Measured properties

When CsClO4 (Pnma, H0_2, 298.15 K) is measured, the heat capacity is 107.6 J/(mol K).
When C (pyrolytic graphite, 300 K) is measured, the heat capacity is 8.52 J/(mol K).
When FeS (α, 298 K) is measured, the heat capacity is 50.5 J/(mol K).
Researchers measured V (300 K) and found that its heat capacity is 24.79 J/(mol K).
When C (polycrystal, diamond, bulk coarse-grained reference, 323 K) is measured, the heat capacity is 7.1 J/(mol K).
When Sn (body-centered tetragonal, 298 K) is measured, the heat capacity is 26.8 J/(mol K).
Researchers measured HgS (cinnabar, 298 K) and found that its heat capacity is 50 J/(mol K).
When Cd (P63/mmc, close-packed hexagonal, 293 K) is measured, the heat capacity is 25.9 J/(mol K).
Researchers measured TaC0.81 (Fm-3m, B1, disordered carbon vacancies, 300 K) and found that its heat capacity is 33.84 J/(mol K).
Researchers measured V2O4 (298 K) and found that its heat capacity is 125.1 J/(mol K).
Researchers measured Zn (hcp) and found that its heat capacity is 25.8 J/(mol K).
When AgCl (273 K) is measured, the heat capacity is 51 J/(mol K).
When Nb (labelled Cv in source, 300 K) is measured, the heat capacity is 24.6 J/(mol K).
Researchers measured Fe2O3 (hematite, 99.2% pure, 291.9 K) and found that its heat capacity is 102.8 J/(mol K).
Researchers measured KAl3Si3O10(OH)2 (muscovite, 293 to 373 K) and found that its heat capacity is 346 J/(mol K).
When Mg (mean over temperature range, 293 to 373 K) is measured, the heat capacity is 25.34 J/(mol K).
Researchers measured C (Fd-3m, diamond, 298.15 K) and found that its heat capacity is 6.12 J/(mol K).
Researchers measured Pt (historical 1819 measurement) and found that its heat capacity is 25.6 J/(mol K).
Researchers measured TiB2 (polycrystal, purity > 98%, 296 K) and found that its heat capacity is 42.9 J/(mol K).
Researchers measured Zn (hcp, 298 K) and found that its heat capacity is 25.39 J/(mol K).
Researchers measured Rh (293 K) and found that its heat capacity is 25.5 J/(mol K).
Researchers measured (ZrO2)0.9(Y2O3)0.1 (Fm-3m, cubic, 298 K) and found that its heat capacity is 62.7 J/(mol K).
When W (bcc, 298 K) is measured, the heat capacity is 24.8 J/(mol K).
When C (diamond, 298 K) is measured, the heat capacity is 6.13 J/(mol K).